BeB9 (hexagonal) | experimental | unit cell a = 5.46 Å, c = 12.42 Å
Ba2MgUO6 (Fm-3m) | experimental | unit cell a = 8.379 Å
NiO1.092 (bunsenite, cubic NaCl type, 52.2 at.% O, prepared at 600 C) | experimental | unit cell a = 4.183 Å
Ca (γ cI2) | experimental | unit cell a = 4.477 Å